- Rb4Cu16I7Cl13 (cubic): density (experimental) 4.47 g/cm³
- CoSO4 (Pnma, powder, high-temperature orthorhombic, 298 K): density (experimental) 3.77 g/cm³
- Ni (polycrystal, 99.9% pure, annealed): density (experimental) 8.91 g/cm³
- In4(P2S6)3 (low-temperature monoclinic): density (experimental) 3.24 g/cm³
- Cu0.909Zn0.091 (300 K): density (experimental) 8.876 g/cm³
- Ni3C: density (experimental) 7.97 g/cm³
- AgCl (chlorargyrite): density (experimental) 5.6 g/cm³
- GdS (cubic): density (experimental) 7.26 g/cm³